Measured properties

La0.7Sr0.3MnO3 (perovskite, approximate value) was studied experimentally, and its Curie temperature equals 370 K.
Tb0.96La0.04 (polycrystal, helical to ferromagnetic) was studied experimentally, and its Curie temperature equals 204 K.
As measured, NaMnCrF6 is found to have a Curie temperature of 21 K.
NiFe2O4 (spinel, ferrimagnetic ordering temperature) was studied experimentally, and its Curie temperature equals 858 K.
As measured, Co2CrGa (Heusler) is found to have a Curie temperature of 488 K.
DyRh4B4 was studied experimentally, and its Curie temperature equals 12.03 K.
As measured, La0.7Sr0.3MnO3 (film, approximate, +0.6% in-plane strain on SrTiO3) is found to have a Curie temperature of 355 K.
As measured, Pd0.86Ni0.14 is found to have a Curie temperature of 180 K.
NdCo2.5Fe1.5B was studied experimentally, and its Curie temperature equals 709 K.
Tb (hcp) was studied experimentally, and its Curie temperature equals 221 K.
EuO (Fm-3m, rock salt) was studied experimentally, and its Curie temperature equals 69.33 K.
As measured, TmCrO3 (Pnma, ferromagnetic ordering of Tm sublattice) is found to have a Curie temperature of 4 K.
As measured, CoTiSn (F-43m, C1_b half-Heusler) is found to have a Curie temperature of 135 K.
As measured, Y2.5La0.5Fe5O12 (Ia-3d, garnet) is found to have a Curie temperature of 550 K.
As measured, Gd2NiMnO6 (double perovskite) is found to have a Curie temperature of 134 K.
As measured, Mn3GaC is found to have a Curie temperature of 246 K.
As measured, Co (above structure change at 700 K) is found to have a Curie temperature of 1390 K.
As measured, Ni52.5Mn24.5Ga23 (martensite) is found to have a Curie temperature of 350 K.
Mn0.5Fe2.15O3.3F0.7 (Fd-3m, spinel) was studied experimentally, and its Curie temperature equals 723 K.
Nd5Fe2B6 (R-3m) was studied experimentally, and its Curie temperature equals 64.5 K.
As measured, Pr3Tl (approximate) is found to have a Curie temperature of 12 K.
Ga0.899Mn0.101As (film, 10 nm film on GaAs(001), annealed 160 C 16 h; x is effective Mn content from saturation moment, nominal content higher) was studied experimentally, and its Curie temperature equals 191 K.
As measured, Co80B10P10 (amorphous) is found to have a Curie temperature of 770 K.
As measured, YTiO3 (Pnma, GdFeO3 type, approximate) is found to have a Curie temperature of 30 K.
As measured, Sm0.7Sr0.3MnO3 is found to have a Curie temperature of 87 K.
As measured, TbMn6Sn6 (P6/mmm, HfFe6Ge6 type, ferrimagnetic ordering temperature, printed as T_N) is found to have a Curie temperature of 423 K.
Ni0.6Cu0.4 was studied experimentally, and its Curie temperature equals 216 K.
Ni0.78Fe0.195Mn0.025 was studied experimentally, and its Curie temperature equals 832 K.
Dy0.4Er0.6Al2 (Fd-3m, cubic Laves (MgCu2 type)) was studied experimentally, and its Curie temperature equals 32 K.
As measured, Cr2Ge2Te6 (film, rhombohedral, approximate, 36 nm film, 50 mT along c) is found to have a Curie temperature of 80 K.
As measured, Ni2MnGa (Fm-3m, L2_1 Heusler austenite) is found to have a Curie temperature of 365 K.
As measured, Pb0.2716Sn0.6984Mn0.03Te (p-type, value depends on hole concentration) is found to have a Curie temperature of 4.1 K.